formula & method & density [g/cm³] \\
\hline
Sb (specific gravity) & experiment & 6.7 \\
Nd2(SO4)3 (C2/c) & experiment & 3.96 \\
Al2SiO5 (sillimanite, 293 K) & experiment & 3.25 \\
Cs2Hg6S7 (tetragonal, calculated from X-ray cell, 215 K) & experiment & 6.789 \\
In10Sn6S21 (experimental density) & experiment & 5.12 \\
NH4Fe2F6 (Pnma, ordered pyrochlore, orthorhombic) & experiment & 3.1 \\
Cu(NO3)2(H2O)2.5 (C2/c) & experiment & 2.35 \\
CaSO4 (anhydrite II) & experiment & 2.95 \\